Measured properties

As measured, SiC (film, 3C, C 1s, SiC layer on Si(111) under graphitic carbon, for C) is found to have a core-level binding energy of 283.3 eV.
As measured, Pr2O3 (3d3/2, for Pr) is found to have a core-level binding energy of 951 eV.
FePO4 (1s, phosphate oxygen; sample contains water of crystallization, for O) was studied experimentally, and its core-level binding energy equals 531.7 eV.
Ga (3d3/2, relative to Fermi level, for Ga) was studied experimentally, and its core-level binding energy equals 18.7 eV.
As measured, Au (film, 4f7/2, for Au) is found to have a core-level binding energy of 83.8 eV.
As measured, NaCl (2p, for Na) is found to have a core-level binding energy of 31.2 eV.
As measured, Li2GeS3 (powder, S 2p1/2, non-bridging sulfur, for S) is found to have a core-level binding energy of 162.1 eV.
CoO (film, for Co) was studied experimentally, and its core-level binding energy equals 780 eV.
As measured, K2PtI6 (Pt 4f7/2, for Pt) is found to have a core-level binding energy of 73.6 eV.
As measured, Ta (4p1/2, for Ta) is found to have a core-level binding energy of 462.3 eV.
Sb (4d, for Sb) was studied experimentally, and its core-level binding energy equals 31.94 eV.
As measured, (In0.74Ga0.26)2O3 (film, 3d5/2, for In) is found to have a core-level binding energy of 444.2 eV.
Al2O3 (2p, for Al) was studied experimentally, and its core-level binding energy equals 73.85 eV.
Tc (3d3/2, for Tc) was studied experimentally, and its core-level binding energy equals 257.3 eV.
As measured, SrSO4 (1s, for O) is found to have a core-level binding energy of 531.8 eV.
As measured, Tl2Ba2CuO6 (3d5/2, for Ba) is found to have a core-level binding energy of 777.9 eV.
As measured, Ni (L2 (2p1/2), relative to Fermi level, for Ni) is found to have a core-level binding energy of 868.2 eV.
As measured, MoO3 (film, orthorhombic, 3d5/2, C 1s at 285.0 eV, for Mo) is found to have a core-level binding energy of 233.4 eV.
As measured, (Ta2O5)0.85(TiO2)0.15 (film, 4d3/2, for Ta) is found to have a core-level binding energy of 241.9 eV.
TiO2 (film, O 1s, approximate peak position, ion-assisted film, for O) was studied experimentally, and its core-level binding energy equals 529.9 eV.
Er (4p3/2, for Er) was studied experimentally, and its core-level binding energy equals 320.2 eV.
As measured, Fe (2p3/2, zero-valent iron, for Fe) is found to have a core-level binding energy of 706.8 eV.
As measured, CdS (powder, hexagonal, 3d5/2, for Cd) is found to have a core-level binding energy of 404.7 eV.
Ge (3d, for Ge) was studied experimentally, and its core-level binding energy equals 29.8 eV.